Measured properties

SiC (ceramic, sintered, commercial) was studied experimentally, and its linear thermal expansion coefficient equals 2.1 10⁻⁶/K. As measured, Al (99.99% Al, mean over range, 293 to 773 K) is found to have a linear thermal expansion coefficient of 28 10⁻⁶/K. H2O (ice, 213 K) was studied experimentally, and its linear thermal expansion coefficient equals 44 10⁻⁶/K. As measured, U (along c, 90 K) is found to have a linear thermal expansion coefficient of 11 10⁻⁶/K. As measured, Ni (Fm-3m, fcc) is found to have a linear thermal expansion coefficient of 14 10⁻⁶/K. As measured, Dy2O3 (approximate, one value for several rare-earth oxides, 933 to 1803 K) is found to have a linear thermal expansion coefficient of 9.4 10⁻⁶/K. As measured, Mg2Al4Si5O18 (cordierite) is found to have a linear thermal expansion coefficient of 1.6 10⁻⁶/K. Si3N4 (ceramic, sintered tool ceramic) was studied experimentally, and its linear thermal expansion coefficient equals 3.4 10⁻⁶/K.